{"formula": "Sc2Mo3O12 (powder, orthorhombic)", "source": "lab-measured", "unit cell": "a = 13.248 Å, b = 9.548 Å, c = 9.641 Å"}
{"formula": "In2Pd2O7 (Fd-3m, pyrochlore)", "source": "lab-measured", "unit cell": "a = 9.919 Å"}